Experimental results

formula, source, thermal conductivity [W/(cm K)]
"SiC (P63mc, 3.5e+17 carriers per cm³, 6H, n-type, in the basal plane, 373 K)", experimental, 2.8
"Mo5Si3 (polycrystal, 573 K)", experimental, 0.217
"W (high-purity specimen, 100 K)", experimental, 2.08
InAs0.6P0.4 (1073 K), experimental, 0.05
W (solid near melting point), experimental, 0.895
"ZnTe (cubic, 300 K)", experimental, 0.18
"Yb (Fm-3m, fcc, 298 K)", experimental, 0.349
"C (polycrystal, graphite, 673 K)", experimental, 1.12